Laboratory data

[lab-measured] CaF2 (fluorite, 298.15 K): standard entropy = 68.51 J/(mol K)
[lab-measured] CrO3 (orthorhombic): standard entropy = 67 J/(mol K)
[lab-measured] ZnS (wurtzite, 298.15 K): standard entropy = 58.84 J/(mol K)
[lab-measured] PbSO4 (298 K): standard entropy = 149 J/(mol K)